{"formula": "Np (Pnma, α, 300 K)", "source": "lab-measured", "heat capacity [J/(mol K)]": 29.68}
{"formula": "As2O3 (Fd-3m, arsenolite, 298 K)", "source": "lab-measured", "heat capacity [J/(mol K)]": 96.88}
{"formula": "LiAlSiO4 (β-eucryptite, 298 K)", "source": "lab-measured", "heat capacity [J/(mol K)]": 113.3}
{"formula": "KAlSi3O8 (sanidine, 298 K)", "source": "lab-measured", "heat capacity [J/(mol K)]": 204.51}
{"formula": "W (300 K)", "source": "lab-measured", "heat capacity [J/(mol K)]": 25}
{"formula": "CaTiO3 (298 K)", "source": "lab-measured", "heat capacity [J/(mol K)]": 97.65}
{"formula": "LiNbO3 (R3c, congruent composition, Li/Nb = 0.944, 298 K)", "source": "lab-measured", "heat capacity [J/(mol K)]": 93}
{"formula": "ZrBr4 (Pa-3, cubic, 298 K)", "source": "lab-measured", "heat capacity [J/(mol K)]": 124.8}